Reported measurements

Fe(OH)2 (298 K) | measured | formation enthalpy -568 kJ/mol
MnS (Fm-3m, alabandite (B1), 298 K) | measured | formation enthalpy -207 kJ/mol
NH4N(NO2)2 (solid, 298 K) | measured | formation enthalpy -151 kJ/mol
ICl3 (298 K) | measured | formation enthalpy -88 kJ/mol
Ba2CaPuO6 (298.15 K) | measured | formation enthalpy -3070 kJ/mol
Nd2(SeO3)3 (crystalline, mean of two differing calorimetric results, 298.15 K) | measured | formation enthalpy -2840 kJ/mol
CoS (298 K) | measured | formation enthalpy -96 kJ/mol
SiI4 (298 K) | measured | formation enthalpy -190 kJ/mol
ScH2 (Fm-3m, CaF2 type, 298 K) | measured | formation enthalpy -200 kJ/mol
CuSO4(H2O)5 (P-1, chalcanthite, 298.15 K) | measured | formation enthalpy -2280 kJ/mol
HfO2 (monoclinic, 298 K) | measured | formation enthalpy -1120 kJ/mol
TaC (extrapolated to x = 1 from TaC_x data, 298.15 K) | measured | formation enthalpy -144 kJ/mol
Eu2O3 (monoclinic, 298 K) | measured | formation enthalpy -1650 kJ/mol
MoO2Cl2 (298 K) | measured | formation enthalpy -732 kJ/mol
FeS (pyrrhotite, 298 K) | measured | formation enthalpy -100 kJ/mol
Cu2O (cuprite, 298 K) | measured | formation enthalpy -171 kJ/mol